## YFe1.6Mn0.4
Experimental results
Curie temperature: 390 K

## Mg1.65Fe0.7Ti0.65O4 (spinel, quenched from 1200 °C)
Experimental results
Curie temperature: 170 K

## Fe (α, bulk, approximate)
Experimental results
Curie temperature: 1040 K

## Np3As4 (I-43d, Th3P4 type)
Experimental results
Curie temperature: 81 K

## HfFe2 (Fd-3m, MgCu2 type)
Experimental results
Curie temperature: 591 K

## La0.7Ca0.1MnO3 (polycrystal, Ca-deficient, nominal composition)
Experimental results
Curie temperature: 180 K

## Ho (transition from spiral antiferromagnet to conical-spiral ferromagnetic phase)
Experimental results
Curie temperature: 20 K

## CeFe11Ti (tetragonal)
Experimental results
Curie temperature: 478 K